Values from experiment

[measured] CdTe (first mechanism, hindered by increasing Cd pressure, for Ga): diffusion prefactor D0 = 0.0031 cm²/s
[measured] V (α, for D, 203 to 403 K): diffusion prefactor D0 = 0.00031 cm²/s
[measured] Zn0.9915Ag0.0085 (for Zn, along c, 618 to 693 K): diffusion prefactor D0 = 0.17 cm²/s
[measured] Cu (Fm-3m, fcc, for As): diffusion prefactor D0 = 0.12 cm²/s
[measured] Ti (polycrystal, β, higher-energy term of two, for V, 1173 to 1818 K): diffusion prefactor D0 = 1.4 cm²/s
[measured] Ni (above Curie point, best fit to compiled data, for H): diffusion prefactor D0 = 0.0069 cm²/s
[measured] C (graphite, for C): diffusion prefactor D0 = 5 cm²/s
[measured] Cu (polycrystal, chemical interdiffusion coefficient, for Zn, 1105 to 1223 K): diffusion prefactor D0 = 0.41 cm²/s
[measured] GaAs (for O): diffusion prefactor D0 = 0.002 cm²/s
[measured] Tl (P63/mmc, hcp, self-diffusion, for Tl, along c): diffusion prefactor D0 = 0.4 cm²/s
[measured] Zr (α, for H, 518 to 909 K): diffusion prefactor D0 = 0.0071 cm²/s
[measured] Si (interstitial diffuser, for Li, 298 to 1623 K): diffusion prefactor D0 = 0.0025 cm²/s
[measured] Co0.938Ni0.062 (polycrystal, contains 0.1-0.2% Mg, for Ni, 1483 to 1643 K): diffusion prefactor D0 = 5.4 cm²/s
[measured] Nb (Im-3m, bcc, for D): diffusion prefactor D0 = 0.00052 cm²/s
[measured] Fe (α, dilute solution, for N, 373 to 873 K): diffusion prefactor D0 = 0.0066 cm²/s
[measured] U (α, for U, 773 to 923 K): diffusion prefactor D0 = 0.002 cm²/s
[measured] Cu2O (polycrystal, oxygen pressure 1.3e-3 atm, for Cu, 1073 to 1323 K): diffusion prefactor D0 = 0.044 cm²/s
[measured] UO2.002 (for O, 823 to 1073 K): diffusion prefactor D0 = 1200 cm²/s
[measured] Cd0.74Mn0.26Te (Cd-saturated vapour, for Mn, 723 to 1073 K): diffusion prefactor D0 = 3.8 cm²/s
[measured] Fe0.764Al0.236 (polycrystal, for Fe): diffusion prefactor D0 = 27 cm²/s
[measured] KAlSi3O8 (orthoclase, Or94 composition, for K, 873 to 1073 K): diffusion prefactor D0 = 16 cm²/s
[measured] Nb (Im-3m, bcc, for Nb): diffusion prefactor D0 = 1.3 cm²/s
[measured] Cd (for Zn, in the basal plane, 428 to 593 K): diffusion prefactor D0 = 0.084 cm²/s
[measured] V (for C): diffusion prefactor D0 = 0.0047 cm²/s
[measured] Mo (for C, 1533 to 2283 K): diffusion prefactor D0 = 0.01 cm²/s
[measured] CaSiO3 (for Ca): diffusion prefactor D0 = 70000 cm²/s
[measured] Pd0.4Ag0.6 (foil not annealed, for H): diffusion prefactor D0 = 0.001 cm²/s
[measured] Ag0.985Ge0.015 (for Ag, 973 to 1123 K): diffusion prefactor D0 = 0.55 cm²/s
[measured] Al (fcc, for Al): diffusion prefactor D0 = 0.047 cm²/s
[measured] SiO2 (amorphous, ion implant source, O2 ambient, for As): diffusion prefactor D0 = 0.037 cm²/s
[measured] GaSb (paired with activation energy 1.76e-19 J, for Sn): diffusion prefactor D0 = 2.9e-05 cm²/s
[measured] TiO2 (for Ti): diffusion prefactor D0 = 0.062 cm²/s